Measured properties

By experiment, one obtains for In2O3 (film, direct, CVD grown, optical absorption extrapolation) an optical gap of 3.7 eV.